By experiment, one obtains for Ag2NiAlF7 (orthorhombic weberite type, 298 K) a unit cell of a = 7.21 Å, b = 10.14 Å, c = 7.56 Å.
By experiment, one obtains for BaTiO3 (orthorhombic, 278 K) a unit cell of a = 3.99 Å, b = 5.67 Å, c = 5.68 Å.
Measurements on ZnBr2 (I41/acd) yield a unit cell of a = 11.43 Å, c = 21.8 Å.
By experiment, one obtains for LiNb3O8 (powder) a unit cell of a = 15.26 Å, b = 5.03 Å, c = 7.46 Å.
By experiment, one obtains for V6O13 (monoclinic, 298 K) a unit cell of a = 11.92 Å, c = 10.15 Å.
By experiment, one obtains for BAsO4 (tetragonal) a unit cell of a = 4.47 Å, c = 6.79 Å.
By experiment, one obtains for NiSe (P63/mmc, NiAs type) a unit cell of a = 3.66 Å, c = 5.36 Å.
Measurements on NpAsTe (P4/nmm, ZrSiS type) yield a unit cell of a = 4.23 Å, c = 8.98 Å.